Q: What Curie temperature has been measured for Pb2MnReO6 (C2/m)?
A: 90 K.

Q: What Curie temperature has been measured for HoP (Fm-3m, NaCl type, ordering to noncollinear flopside spin structure)?
A: 5.5 K.

Q: What Curie temperature has been measured for Fe2(SO4)3 (monoclinic, L-type ferrimagnetic ordering temperature)?
A: 28.8 K.

Q: What Curie temperature has been measured for La0.72Ca0.28MnO3 (ceramic, nominal La2/3Ca1/3MnO3, analysed x=0.28)?
A: 215 K.

Q: What Curie temperature has been measured for Co (fcc)?
A: 1398 K.

Q: What Curie temperature has been measured for Ga0.955Mn0.045As (film, zincblende, optimized annealed thin film, nominal Mn doping)?
A: 81 K.

Q: What Curie temperature has been measured for Tb3Co1.5Fe2Ge1.5O12?
A: 228 K.

Task: give the experimental result for Fe70Ni10B20 (amorphous).
Answer: Curie temperature 715 K

Task: give the experimental result for NiFeGaO4 (spinel).
Answer: Curie temperature 444 K

Q: What Curie temperature has been measured for MnP (orthorhombic, becomes helical below 47 K)?
A: 291 K.

Task: give the experimental result for Co2TiGa (Fm-3m, L2_1).
Answer: Curie temperature 128 K

Task: give the experimental result for Sm0.5Sr0.405Ba0.095CoO3 (rhombohedral perovskite).
Answer: Curie temperature 191 K

Task: give the experimental result for UGa2 (P6/mmm, AlB2 type).
Answer: Curie temperature 130 K

Q: What Curie temperature has been measured for Mn0.422Zn0.244Ni0.084Fe2.250O4 (Fd-3m, spinel)?
A: 595 K.

Task: give the experimental result for EuRu4Sb12 (polycrystal, filled skutterudite).
Answer: Curie temperature 3.3 K

Task: give the experimental result for Pr0.65Sr0.25Ca0.1MnO3 (Pnma, polycrystal, orthorhombic perovskite, in 0.05 T).
Answer: Curie temperature 244 K

Task: give the experimental result for Ni0.76Al0.24 (Ni3Al).
Answer: Curie temperature 72 K

Q: What Curie temperature has been measured for Gd5Si2Ge2 (M, extrapolated from paramagnetic susceptibility; M phase transforms before ordering)?
A: 251 K.

Q: What Curie temperature has been measured for CdCr2S4?
A: 84 K.

Q: What Curie temperature has been measured for Ni50Mn27Ga23 (as-cast)?
A: 372 K.

Q: What Curie temperature has been measured for Ni0.99Fe0.01?
A: 643 K.

Q: What Curie temperature has been measured for MnB2?
A: 143 K.

Q: What Curie temperature has been measured for Pb2CuF6?
A: 5 K.

Task: give the experimental result for YCo2Fe2B.
Answer: Curie temperature 655 K